| compound | bond length [Å], measured |
|---|---|
| MgSe (mean metal-anion distance, for Mg-Se) | 2.725 |
| KPr(SO4)2 (P-1, mean over the PrO8 polyhedron, for Pr-O) | 2.5 |
| AlN (P63mc, film, wurtzite, apical N neighbour, for Al-N, along c) | 1.917 |
| Tl (shorter of two sets, 6 neighbours, for Tl-Tl) | 3.41 |
| SbI3 (trigonal, for Sb-I) | 2.87 |
| Cr2O3 (R-3c, Al2O3 type (corundum), mean distance, six-coordinate metal, for Cr-O) | 1.99 |
| Ag3Mn2Pb4Sb7As4S24 (P21/c, oyonite, shortest at pure As site M10, for As-S, 293 K) | 2.293 |
| B(OH)3 (for B-O) | 1.361 |